| formula | unit cell, lab-measured |
|---|---|
| Zn3(Cr(CN)6)2(H2O)6 (powder) | a = 10.601 Å |
| TlMnF3 (Pm-3m, cubic perovskite, 298 K) | a = 4.25 Å |
| Y0.5Nd0.5SrBaCu3O6.94 (polycrystal, orthorhombic perovskite, oxygen-annealed only) | a = 3.82 Å, b = 3.85 Å, c = 11.56 Å |
| P (black, orthorhombic) | a = 3.32 Å, b = 4.39 Å, c = 10.52 Å |
| Tl0.409Rb0.409Fe1.563Se2 (I4/m, powder, I4/m Fe-vacancy-ordered 245 phase, majority phase in phase-separated crystals, along a, 400 K) | a = 8.73 Å |
| TaPd3 (I4/mmm, TiAl3 type (DO22)) | a = 3.89 Å |
| CePt2 (Fd-3m, C15 Cu2Mg type) | a = 7.723 Å |
| SiO2 (keatite, tetragonal) | a = 7.456 Å, c = 8.604 Å |
| Pr2(OH)4SO4(H2O)2 (powder) | a = 16.759 Å, b = 3.857 Å, c = 6.357 Å |
| Li6VCl8 (Fm-3m, powder) | a = 10.294 Å |
| Mn1.90Cu0.10Sb (P4/nmm, Cu2Sb type, ferrimagnetic state at exchange inversion temperature, 191 K) | c = 6.52 Å |
| TeBr4 (monoclinic) | a = 17.75 Å, b = 10.89 Å, c = 15.88 Å |
| Co2N (orthorhombic) | a = 2.854 Å, b = 4.607 Å, c = 4.344 Å |
| Rh3Pb2S2 (rhombohedral) | c = 13.794 Å |
| Fe81Al19 (Im-3m, polycrystal, A2 (bcc), as-cast, 298 K) | a = 2.907 Å |
| (NH4)2AlF3SO4 (thermessaite-(NH4)) | a = 11.301 Å, b = 8.612 Å, c = 6.85 Å |
| CdSe (F-43m, zincblende, 300 K) | a = 6.082 Å |
| LuOs2 (P63/mmc, MgZn2 type (C14)) | a = 5.262 Å, c = 8.666 Å |
| Cu2MnSn (Fm-3m, L2_1) | a = 6.17 Å |
| Sc2Re3Si4 (Zr5Si4 type) | a = 6.619 Å, c = 12.361 Å |
| RbTiI3 (powder, distorted BaNiO3 type, 293 K) | a = 14.024 Å, c = 6.796 Å |
| LiGaO2 (orthorhombic) | a = 5.402 Å, b = 6.372 Å, c = 5.007 Å |
| CdCrO4 (orthorhombic) | a = 5.685 Å, b = 8.692 Å, c = 6.907 Å |
| Ca0.47Na0.53Mg0.31Fe0.22Al0.49Si1.98O6 (omphacite, natural mineral) | a = 9.575 Å, b = 8.77 Å, c = 5.263 Å |
| NaClO3 (P213, G0_1 (NaClO3 type)) | a = 6.58 Å |
| Nb3Ge (Pm-3n, film, A15, before irradiation, at least 95% A15 phase) | a = 5.138 Å |
| K3Gd(SO4)3 (powder, structure type 2, monoclinic) | a = 9.276 Å, b = 14.82 Å, c = 9.049 Å |
| Al65Cu20Fe10Mn5 (one-dimensional quasicrystal, first of three variants) | a = 18.4 Å, c = 12 Å |
| EuCr2Te4 (P6, hexagonal) | a = 22.62 Å, c = 3.86 Å |
| Ce (Im-3m, δ, bcc, phase stable above 726 C) | a = 4.12 Å |
| Ba10(ReO5)6Cl2 (P63cm, apatite) | c = 7.795 Å |
| Cu2Sn4S9 (F4132) | a = 10.4 Å |